formula & method & reflectance [%] \\
\hline
Sb (at 9000 nm, polished) & experiment & 72 \\
Pb2As2S5 (P21/m, at 700 nm, dufrenoysite, R2, higher of two polarisations) & experiment & 32.7 \\
FeAsS (arsenopyrite, green light, mean over orientations) & experiment & 49 \\
Ag3AuSe2 (I4132, at 700 nm, fischesserite) & experiment & 36 \\
As2S3 (amorphous, at 15000 nm) & experiment & 15 \\
Mo (at 10000 nm, bcc) & experiment & 93 \\
Cu (at 413 nm, 300 K) & experiment & 51 \\
Fe0.898S (at 650 nm, hexagonal pyrrhotite, 47.3 at. % metals, along c) & experiment & 42.5 \\